Measured properties

Experiment gives Ho (hexagonal, to closest atom out of basal plane, for Ho-Ho) a bond length of 3.49 Å.
Experiments find that KMg3AlSi3O10(OH)2 (phlogopite, mean octahedral distance, approximate, for Mg-O, 298 K) has a bond length of 2.06 Å.
Experiment gives ZrSiO4 (I41/amd, zircon, mean of SiO4 tetrahedron, for Si-O) a bond length of 1.623 Å.
Experiment gives PuNi5 (CaZn5 type, Ni-rich, for Pu-Ni) a bond length of 2.81 Å.
Experiment gives Na3B3O6 (longer of two B-O distances in B3O6 ring ion, for B-O) a bond length of 1.433 Å.
Experiments find that Ni2SiO4 (Fd-3m, γ (spinel), average silicon-oxygen distance, for Si-O) has a bond length of 1.657 Å.
Experiment gives La0.8Ca0.2Cr0.9Co0.1O3 (Cr-O2 bond, for Cr-O) a bond length of 1.99 Å.
Experiment gives K2Bi8Se13 (axial bond in BiSe5 square pyramids, for Bi-Se) a bond length of 2.704 Å.
Experiment gives HgBa2Ca2Cu3O8 (Hg-1223, tetragonal, oxygen-doped, O8+delta; apical (dumbbell) bond, for Hg-O, along c) a bond length of 1.98 Å.
Experiments find that Na2Pd(CN)4(H2O)3 (first of two Pd environments, for C-N) has a bond length of 1.145 Å.
Experiment gives CaB3O4(OH)3(H2O) (P21, colemanite, ferroelectric, hydroxyl II, mean of similar groups, for O-H) a bond length of 0.98 Å.
Experiment gives MgSiO3 (Pnma, perovskite, orthorhombic Pbnm, shortest of eight, for Mg-O) a bond length of 2.014 Å.
Experiment gives Cu12As4S13 (binnite, Cu(2) site, two bonds, for Cu-S) a bond length of 2.26 Å.
Experiment gives CuSbS2 (wolfsbergite, for Sb-S) a bond length of 2.44 Å.
Experiment gives CuF2 (P21/c, short bonds in section parallel to (1-10), for Cu-F) a bond length of 1.93 Å.
Experiment gives Mn(NSF3)4(AsF6)2 (P21/c, for Mn-N) a bond length of 2.187 Å.
Experiment gives CaBe2P2O8 (P21/c, hurlbutite, Be1-O3, for Be-O) a bond length of 1.59 Å.
Experiments find that Ca1.11Mn0.89(CO3)2 (R-3, kutnahorite, B site, occupancy Ca0.27Mn0.73, for Mn-O) has a bond length of 2.217 Å.
Experiments find that Th (Fm-3m, fcc, for Th-Th, 298 K) has a bond length of 3.597 Å.
Experiment gives La2SnS5 (Pbam, for Sn-S) a bond length of 2.529 Å.
Experiment gives Ba2Zn2Fe12O22 (R-3m, Y-type hexaferrite, octahedral Fe(4) site, 18h, shortest, for Fe-O) a bond length of 1.981 Å.
Experiment gives GaAs (for Ga-As, 300 K) a bond length of 2.45 Å.
Experiment gives Cs3Re3Cl12 (mean, 11-coordinated Cs site II, for Cs-Cl) a bond length of 3.65 Å.
Experiment gives Gd2SiO5 (P21/c, RE Oxy A type, monoclinic, short bonds to non-silicon-bonded O(5), for Gd-O) a bond length of 2.31 Å.